For Tl2SnTe5, the forbidden gap is 0.25 eV.

AuTl2 is metallic, so its forbidden gap is 0 eV.